Values from experiment

When Np (P4212, β, tetragonal, 586 K) is measured, the density is 19.36 g/cm³. Researchers measured SiO2 (C2/c, coesite) and found that its density is 2.91 g/cm³. When Al(OH)3 (298 K) is measured, the density is 2.49 g/cm³. Researchers measured B4C (ceramic, 2.5 um grain size) and found that its density is 2.52 g/cm³. When Bi0.8Dy0.2FeO3 (ceramic, rhombohedral perovskite, X-ray density, nominal composition) is measured, the density is 8.19 g/cm³. When Sn (grey tin (α)) is measured, the density is 5.77 g/cm³. Researchers measured Pt (specific gravity relative to water) and found that its density is 21.5 g/cm³. When Na2B4O5(OH)4(H2O)8 (C2/c, borax, specific gravity) is measured, the density is 1.7 g/cm³. Researchers measured Al (99.99%, annealed) and found that its density is 2.7 g/cm³. Researchers measured BaCl2 and found that its density is 3.82 g/cm³. When B4C (particles or whiskers) is measured, the density is 2.5 g/cm³. When CoAl (cubic, theoretical density) is measured, the density is 6.04 g/cm³. When Ti0.68Zr0.32 (P63/mmc, hcp) is measured, the density is 5.23 g/cm³. When Ta (293 K) is measured, the density is 16.8 g/cm³. When SmI2 is measured, the density is 5.47 g/cm³. When Au2Bi (Fd-3m, maldonite (Cu2Mg type), 298 K) is measured, the density is 15.891 g/cm³. Researchers measured CuBi2O4 (P4/ncc, kusachiite, X-ray density) and found that its density is 8.64 g/cm³. When Li (initial density of shock-test sample) is measured, the density is 0.53 g/cm³. When Cu (99.999% wrought, 293 K) is measured, the density is 8.96 g/cm³. Researchers measured Pb3Bi2S6 (xilingolite, monoclinic, natural mineral, measured directly) and found that its density is 7.08 g/cm³. Researchers measured GaTe (1050 K) and found that its density is 5.317 g/cm³. Researchers measured BaH2 and found that its density is 4.16 g/cm³. Researchers measured Th0.015Ta0.06W0.94O3 (tetragonal) and found that its density is 7.19 g/cm³. Researchers measured Se (red β, 293 K) and found that its density is 4.4 g/cm³.